Reported measurements

compound & method & hole mobility [cm²/(V s)] \\
\hline
Ge (diamond structure, 298 K) & experiment & 1900 \\
SnS (film, orthorhombic, p-type, 1e15-1e16 cm-3, chemical bath deposited) & experiment & 124 \\